Ni2SiO4 (Fd-3m, spinel) | experimental | unit cell a = 8.045 Å
C (P63/mmc, graphite, α, hexagonal A9, 293 K) | experimental | unit cell a = 2.461 Å, c = 6.701 Å
LiBF4(H2O) (Pbnn setting) | experimental | unit cell a = 5.126 Å, b = 10.25 Å, c = 13.262 Å
MgAlF5(H2O)2 (leonardsenite) | experimental | unit cell a = 7.064 Å, b = 10.131 Å, c = 6.774 Å
Ba3NiNb2O9 (P-3m1, 1:2 ordered hexagonal perovskite) | experimental | unit cell a = 5.755 Å, c = 7.067 Å
Se (Fd-3m, β'-Se cubic) | experimental | unit cell a = 6.04 Å
Bi3Pd5 (P63/mmc, Ni2In type, high-temperature β form) | experimental | unit cell a = 4.51 Å, c = 5.82 Å
Zr (β) | experimental | unit cell a = 3.617 Å
FeOOH (δ, hexagonal) | experimental | unit cell a = 2.941 Å, c = 4.49 Å
BaTiO3 (tetragonal perovskite) | experimental | unit cell a = 3.99 Å, c = 4.04 Å
ScCo4B4 (298 K) | experimental | unit cell a = 4.902 Å, c = 6.961 Å
PbPo (Fm-3m, NaCl type, 298 K) | experimental | unit cell a = 6.59 Å